| composition | linear thermal expansion coefficient [10⁻⁶/K], measured |
|---|---|
| CrSi (cubic) | 11.3 |
| BPO4 (I-4, powder, low-cristobalite type, along a, 298 to 1173 K) | 12.9 |
| Cs2CuBr4 (powder, along a, 275 K) | 29.7 |
| ZnS (polycrystal, CVD, multispectral grade) | 7.4 |